{"formula": "Ca3Co1.04Mn0.96O6 (up-up-down-down Ising chain order)", "source": "experimental", "Néel temperature [K]": 16.5}
{"formula": "MoCl5", "source": "experimental", "Néel temperature [K]": 22}
{"formula": "TbCoO3 (Pnma, GdFeO3 type, canted)", "source": "experimental", "Néel temperature [K]": 3.3}
{"formula": "SrGd2O4 (orthorhombic)", "source": "experimental", "Néel temperature [K]": 2.8}
{"formula": "NdOs2Al10 (Cmcm, YbFe2Al10 type)", "source": "experimental", "Néel temperature [K]": 2.2}
{"formula": "UAgCu4 (approximate)", "source": "experimental", "Néel temperature [K]": 18}
{"formula": "Cu2FeGeS4 (briartite)", "source": "experimental", "Néel temperature [K]": 12}
{"formula": "ErAs (bulk)", "source": "experimental", "Néel temperature [K]": 2.9}
{"formula": "TbNiC2", "source": "experimental", "Néel temperature [K]": 27}
{"formula": "ErNi2B2C (11B-enriched, spin-density-wave order)", "source": "experimental", "Néel temperature [K]": 6}
{"formula": "SmFeO3 (perovskite)", "source": "experimental", "Néel temperature [K]": 673}
{"formula": "UPdIn (P-62m, ZrNiAl type)", "source": "experimental", "Néel temperature [K]": 21}
{"formula": "BiFeO3 (R3c, rhombohedrally distorted perovskite, approximate)", "source": "experimental", "Néel temperature [K]": 675}
{"formula": "CsMn0.9966Co0.0034Cl3(H2O)2", "source": "experimental", "Néel temperature [K]": 4.875}
{"formula": "La2CuO4 (orthorhombic, approximate; 3D Néel order)", "source": "experimental", "Néel temperature [K]": 290}
{"formula": "UO2 (Fm-3m, fluorite, sharp, probably first-order transition)", "source": "experimental", "Néel temperature [K]": 30.8}
{"formula": "CeRu2Ge2", "source": "experimental", "Néel temperature [K]": 8.55}
{"formula": "Fe2O3 (ζ, approximate; phase formed from beta-Fe2O3 above 30 GPa)", "source": "experimental", "Néel temperature [K]": 69}
{"formula": "PrBa2Cu3O6.92 (plane Cu2 spin ordering)", "source": "experimental", "Néel temperature [K]": 266}
{"formula": "V3O5 (approximate, vanishing of hyperfine field, doped with 1 at.% 57Fe)", "source": "experimental", "Néel temperature [K]": 69}
{"formula": "LiFePO4 (Pnma, olivine)", "source": "experimental", "Néel temperature [K]": 52}
{"formula": "GdAuSn", "source": "experimental", "Néel temperature [K]": 35}
{"formula": "Dy2O2S (P-3m1)", "source": "experimental", "Néel temperature [K]": 5.85}
{"formula": "La2CrFeO6 (perovskite)", "source": "experimental", "Néel temperature [K]": 264}
{"formula": "Gd3Pd4 (R-3, Pu3Pd4 type)", "source": "experimental", "Néel temperature [K]": 18}
{"formula": "CeAuIn", "source": "experimental", "Néel temperature [K]": 5.7}
{"formula": "LaCrO3", "source": "experimental", "Néel temperature [K]": 290}
{"formula": "Ho", "source": "experimental", "Néel temperature [K]": 131}
{"formula": "ErP (Fm-3m, rock salt)", "source": "experimental", "Néel temperature [K]": 3.1}
{"formula": "LaMnO3.05 (10% Mn4+)", "source": "experimental", "Néel temperature [K]": 140}
{"formula": "Ba2CaOsO6 (Fm-3m, double perovskite)", "source": "experimental", "Néel temperature [K]": 49}
{"formula": "LaFe12B6", "source": "experimental", "Néel temperature [K]": 40}